Table 4. Forbidden gap of some solids
Material	$E_g$ (eV)
NaSn0.5Mn0.5S2	0.7
LiGaS2	4.15
HgCr2S4	1.4
ZnS2	2.7
PbGa4S7	3.08
Cu2ZnGeS4 (orthorhombic)	2.1